Reported measurements

compound & method & Néel temperature [K] \\
\hline
EuFe2As2 (Eu sublattice) & experiment & 18 \\
HoSb & experiment & 5.5 \\
NiS (hexagonal, NiAs type, first-order transition, sample-dependent with stoichiometry) & experiment & 210 \\
FeCl3 (BiI3 type) & experiment & 8 \\